Reported measurements

As measured, CaTiO3 (perovskite) is found to have a static permittivity of 170.
SiO2 (quartz, clamped, above piezoelectric resonances, along b) was studied experimentally, and its static permittivity equals 4.435.